Measured properties

composition, source, size of the conduction band offset [eV]
"In0.05Ga0.95As (film, strained GaInAs layer on GaAs, with GaAs, GaAs's edge is higher)", lab-measured, 0.024
"CdS (with ZnSe, ZnSe's edge is higher)", lab-measured, 0.8
"In0.52Al0.48As (with In0.53Ga0.47As, In0.52Al0.48As's edge is higher)", lab-measured, 0.52
"Gd2O3 (electron-beam evaporated Gd2O3, with GaN, Gd2O3's edge is higher)", lab-measured, 1.45